Values from experiment

## Ta (Im-3m, bcc, 298 K)
Measured results
standard entropy: 41 J/(mol K)

## Fe2O3 (R-3c, hematite, 298 K)
Measured results
standard entropy: 87 J/(mol K)

## ZrB2 (P6/mmm, 298 K)
Measured results
standard entropy: 36 J/(mol K)

## Bi (rhombohedral, 298 K)
Measured results
standard entropy: 57 J/(mol K)

## UO2 (298 K)
Measured results
standard entropy: 77 J/(mol K)

## Ca(OH)2 (298 K)
Measured results
standard entropy: 83 J/(mol K)

## Yb (298 K)
Measured results
standard entropy: 60 J/(mol K)

## Ca4Al2(NO3)2(OH)12(H2O)4 (AFm, 298 K)
Measured results
standard entropy: 821 J/(mol K)